Measured properties

composition & method & hyperfine field [T] \\
\hline
Fe2.983O4 (powder, magnetite, octahedral Fe2.5+ site, cation-deficient, for Fe, 673 K) & experiment & 31.5 \\
Zn0.45Fe2.55O4 (powder, spinel, octahedral B site, average of field distribution, fine co-precipitated powder, for Fe, 298 K) & experiment & 36.8 \\
HgCr2Se4 (Fd-3m, spinel, A site, for Hg, 4.2 K) & experiment & 44.6 \\
Fe2.25Mn0.75Si (powder, A,C sites, one of five components, for Fe, 4.2 K) & experiment & 14.3 \\
Fe (powder, bcc, Fe in Fe-W-C powder mixture milled 1 h, unalloyed, for Fe) & experiment & 32.92 \\
BaFe12O19 (P63/mmc, polycrystal, M-type hexaferrite (magnetoplumbite), 4f1 site, for Fe, 298 K) & experiment & 49 \\
SrFeO3 (powder, single Fe4+ site, for Fe, 4.5 K) & experiment & 33.1 \\
Fe0.65Ni0.35 (fcc, mean of hyperfine field distribution, disordered alloy, for Fe) & experiment & 23.9 \\
PrBa2Cu3O7 (Cu(2) site, for Cu, 1.2 K) & experiment & 6.7 \\
Fe2O3 (R-3c, powder, hematite, bulk-particle sextet, calcined natural limonite, for Fe, 298 K) & experiment & 50.81 \\
Fe2O3 (maghemite (γ), for Fe, 77 K) & experiment & 52.6 \\
Fe3O4 (Fd-3m, inverse spinel, A site, above Verwey transition, for Fe) & experiment & 48.8 \\
CuFeO2 (four-sublattice collinear phase, ambient pressure, for Fe, 6 K) & experiment & 51 \\
YCo4B (R site, for Y, 4.2 K) & experiment & 4.8 \\
CoGaFeO4 (Fd-3m, spinel, A site, mean, zero applied field, low temperature, for Fe) & experiment & 50.1 \\
Fe2O3 (maghemite, weathering product in bulk meteorite sample, for Fe, 300 K) & experiment & 50 \\